Experiments find that Au (fcc, 273 to 373 K) has a thermal conductivity of 2.97 W/(cm K).
Experiments find that W (purity at least 99.9%, 80 K) has a thermal conductivity of 2.56 W/(cm K).
Experiments find that BeO (293 K) has a thermal conductivity of 2.23 W/(cm K).
Experiment gives ZnSO4(H2O)7 (doped with 0.25 wt% FeSO4.7H2O, first cooling run, 20.5 K) a thermal conductivity of 0.252 W/(cm K).
Experiments find that Pt (low-temperature maximum of pure metal, 8 K) has a thermal conductivity of 12.9 W/(cm K).
Experiment gives HfO2 (298 K) a thermal conductivity of 0.016 W/(cm K).
Experiment gives N2 (solid, solid nitrogen, approximate value, 20 K) a thermal conductivity of 0.0042 W/(cm K).
Experiment gives C (Fd-3m, diamond, type IIa, unirradiated, 450 K) a thermal conductivity of 12.5 W/(cm K).